Values from experiment

[lab-measured] RbSeH (B22): unit cell = a = 5.39 Å, c = 10.45 Å
[lab-measured] ErH3 (P63/mmc, hexagonal, 298 K): unit cell = a = 3.62 Å, c = 6.53 Å
[lab-measured] K0.92Na0.08AlSi3O8 (orthoclase (monoclinic)): unit cell = a = 8.56 Å, b = 13 Å, c = 7.19 Å
[lab-measured] Ti (α hexagonal): unit cell = a = 2.95 Å
[lab-measured] LaZn5 (P6/mmm, D2d): unit cell = a = 5.42 Å, c = 4.22 Å
[lab-measured] PuAsSe (P4/nmm, ZrSiS type): unit cell = a = 4 Å, c = 8.69 Å
[lab-measured] Na2CO3 (natrite): unit cell = a = 8.91 Å, b = 5.24 Å, c = 6.04 Å
[lab-measured] YB22C2N (trigonal): unit cell = c = 44.79 Å
[lab-measured] W5Si3 (I4/mcm, W5Si3 type, tI32): unit cell = a = 9.6 Å, c = 4.97 Å
[lab-measured] Pr0.97Co4Sb9.52Ge2.61 (Im-3, powder, filled skutterudite): unit cell = a = 8.95 Å
[lab-measured] Pb3Fe2O6 (tetragonal): unit cell = a = 3.91 Å, c = 15.28 Å
[lab-measured] BaTiO3 (film, tetragonal, compressively strained 56 nm film on SrTiO3): unit cell = a = 3.92 Å, c = 4.12 Å
[lab-measured] Lu2Pt3Al4 (Ce2Ir3Sb4 type): unit cell = a = 13.43 Å, b = 4.16 Å, c = 11.41 Å
[lab-measured] Ni5Zr (fcc): unit cell = a = 6.71 Å
[lab-measured] CsIO3 (Pm-3m, perovskite): unit cell = a = 4.66 Å
[lab-measured] CuFeO2 (delafossite): unit cell = a = 3.04 Å, c = 17.15 Å
[lab-measured] La1.8Sr0.2CuO4 (I4/mmm, ceramic, K2NiF4 type, oxygen deficient, annealed in inert gas, nominal composition): unit cell = a = 3.79 Å, c = 13.3 Å
[lab-measured] ThSi2 (I41/amd, α, ThSi2 type): unit cell = a = 4.13 Å, c = 14.38 Å
[lab-measured] SiO2 (MX-1 tridymite, modulated structure, 295 K): unit cell = a = 8.6 Å, b = 15.02 Å, c = 16.43 Å
[lab-measured] NH4Gd(SO4)2(H2O)4: unit cell = a = 6.55 Å, b = 18.83 Å, c = 8.7 Å
[lab-measured] MgSO4(H2O)6 (hexahydrite): unit cell = a = 10.11 Å, b = 7.21 Å, c = 24.41 Å
[lab-measured] NdHg (Pm-3m, B2): unit cell = a = 3.77 Å
[lab-measured] Al3CuDy (Al3CuHo type): unit cell = a = 4.18 Å, b = 4.11 Å, c = 9.77 Å
[lab-measured] Ni56.8P14.5Sn28.7 (P63/mmc, Ni3Sn2 HT, InNi2 type, solid solution equilibrated at 850 C): unit cell = a = 3.87 Å, c = 5.21 Å
[lab-measured] Y2Fe14BH2.5 (powder, tetragonal): unit cell = a = 8.85 Å, c = 12.1 Å
[lab-measured] Ni4N (tetragonal): unit cell = a = 3.72 Å, c = 7.28 Å
[lab-measured] HoAl2 (Fd-3m, Cu2Mg type): unit cell = a = 7.81 Å
[lab-measured] Al49Cu17Yb8 (I4/mmm, τ3): unit cell = a = 8.56 Å, c = 16.25 Å
[lab-measured] Au6Hg5 (P63/mcm, hexagonal, in equilibrium with Hg): unit cell = a = 6.99 Å, c = 10.15 Å
[lab-measured] Sm0.50Ce0.50B6 (Pm-3m, polycrystal, cubic): unit cell = a = 4.14 Å
[lab-measured] La1.85Sr0.15CuO4 (I4/mmm, powder, tetragonal, 298 K): unit cell = a = 3.78 Å, c = 13.23 Å
[lab-measured] Pr (α, close-packed hexagonal): unit cell = a = 3.67 Å, c = 11.84 Å